What is the gap of Ni3ZnN? It has none, as it is a metal. ZnSnSb2 has a 0.4 eV gap.